For SrGe2O3S2, Eg = 3.73 eV.

Another example is Li2SrSnS4, with a gap of 3.1 eV.